Values from experiment

[measured] SiO2 (amorphous, fused silica, approximate value): Vickers hardness = 800 kgf/mm²
[measured] TiAl (polycrystal, HV1 load, spark plasma sintered, 98.7% dense): Vickers hardness = 557 kgf/mm²
[measured] Er: Vickers hardness = 60 kgf/mm²
[measured] Cr2O3 (trigonal, approximate, inclusion in steel): Vickers hardness = 1500 kgf/mm²
[measured] Ti (high purity, 40 mass ppm O): Vickers hardness = 70 kgf/mm²
[measured] VC (HV1, typical mean value): Vickers hardness = 2800 kgf/mm²
[measured] Pb (soft temper): Vickers hardness = 5 kgf/mm²
[measured] CdF2 ((111) face): Vickers hardness = 153 kgf/mm²
[measured] V (calciothermic, 0.044 wt% O, 0.002 wt% N, 0.224 wt% C): Vickers hardness = 100 kgf/mm²
[measured] Sn (298 K): Vickers hardness = 8 kgf/mm²
[measured] FeAl (microhardness): Vickers hardness = 640 kgf/mm²
[measured] Nb0.95Rh0.05 (300 K): Vickers hardness = 211 kgf/mm²